Measured properties

| formula | refractive index, experimental |
|---|---|
| BeF2 (amorphous, at 589.3 nm) | 1.27 |
| CsBr (infrared window) | 1.66 |
| SiO2 (amorphous, at 1600 nm, fused silica) | 1.4434 |
| KH2PO4 (at 694 nm, in the basal plane, 293 K) | 1.51 |
| Fe3(PO4)2(OH)2(H2O)6 (at 589 nm, ferrostrunzite, middle principal value) | 1.682 |
| MnFe2(PO4)2(OH)2(H2O)4 (P21/c, at 589 nm, earlshannonite, middle principal value) | 1.745 |
| Ta2O5 (at 400 nm, thin-film databook value) | 2.28 |
| SiO2 (amorphous, film) | 1.4649 |
| Hf (at 4762 nm) | 3.6 |
| GaAs0.583P0.417 (polycrystal, at 2070 nm, Se- or Te-doped, n~1e18 cm-3, 300 K) | 3.19 |
| KAlSi3O8 (at 589 nm, orthoclase, mean index) | 1.53 |
| H3PO4 (at 589 nm, middle principal value) | 1.504 |
| Na (at 546 nm) | 0.052 |
| NaCl (at 206.6 nm) | 1.75 |
| FeSO4(H2O)7 (at 589 nm) | 1.48 |
| FeO(OH) (at 589 nm, goethite, middle principal value) | 2.4 |